Values from experiment

Mo ((100) face, relative to emitter average) | measured | work function 4.5 eV
Hf (polycrystal, from Richardson plot) | measured | work function 3.6 eV